Experimental results

Mg(ClO3)2(H2O)6 (approximate) | measured | melting point 35 °C
BrF5 (solid) | measured | melting point -61 °C
LiAlSi2O6 (spodumene) | measured | melting point 1400 °C
GaSb (approximate value) | measured | melting point 706 °C
NaI (Tl-doped) | measured | melting point 650 °C
Ni5P2 (β, congruent) | measured | melting point 1175 °C
H2S2 | measured | melting point -89.7 °C
Dy3Al (congruent) | measured | melting point 975 °C
BaI2 | measured | melting point 710.8 °C
Cs3ErI6 | measured | melting point 717 °C
PrCl3(H2O)7 (triclinic) | measured | melting point 115 °C
Ga3Ho (incongruent) | measured | melting point 870 °C
Cu (oxygen-free, 99.95% Cu) | measured | melting point 1083 °C
Ta2B (tetragonal) | measured | melting point 2417 °C
POCl3 | measured | melting point 1.1 °C
NH4SCN | measured | melting point 149.6 °C